Researchers measured SiO2 (quartz, rounded comparative value) and found that its static permittivity is 5.

When (NH4)2BeF4 (deuterated (ND4), along a, 298 K) is measured, the static permittivity is 10.

Researchers measured Al2O3 (ceramic, 99.9% alumina, at 10 GHz) and found that its static permittivity is 9.9.

Researchers measured C (Fd-3m, polycrystal, diamond, CVD, at 35-50 GHz, 298 K) and found that its static permittivity is 5.7.

When Pb0.2Ca0.8Fe0.5Nb0.5O3 (ceramic, perovskite, at microwave frequencies) is measured, the static permittivity is 53.

Researchers measured Bi12TiO20 and found that its static permittivity is 47.

When Al2O3 (film, laser CVD film, at 1 MHz) is measured, the static permittivity is 9.74.

When AlN (P63mc, ceramic, wurtzite, at 10 GHz) is measured, the static permittivity is 9.

When SiO2 (amorphous, fused quartz glass, at 1 MHz) is measured, the static permittivity is 3.826.

Researchers measured SiO2 (amorphous, film, at 100 kHz, deposited at 400 C from SiH4 + O2, 298 K) and found that its static permittivity is 4.52.

When BaNb2O6 (ceramic, orthorhombic, at microwave frequency) is measured, the static permittivity is 30.

When S (approximate, static or low frequency) is measured, the static permittivity is 4.